Experimental results

Experiments find that Mo (at 632.8 nm) has an extinction coefficient of 3.9.
Experiment gives Ge (at 248 nm) an extinction coefficient of 3.2.
Experiments find that Au (film, at 633 nm) has an extinction coefficient of 3.4.
Experiment gives Pb (at 532 nm) an extinction coefficient of 4.
Experiments find that SiO2 (at 28650 nm, α-quartz, along c) has an extinction coefficient of 0.19.
Experiment gives KCl (at 61.68 nm) an extinction coefficient of 0.49.
Experiments find that Ta2O5 (film, at 300 nm) has an extinction coefficient of 0.008.
Experiments find that MgF2 (at 104.8 nm) has an extinction coefficient of 0.68.
Experiment gives AlN (film, at 488 nm) an extinction coefficient of 0.0012.
Experiments find that Si (at 199 nm) has an extinction coefficient of 2.5.
Experiments find that Al (film, at 7000 nm, unannealed film, 89% dense, 78 K) has an extinction coefficient of 52.
Experiment gives Cu (at 650 nm, 298 K) an extinction coefficient of 3.7.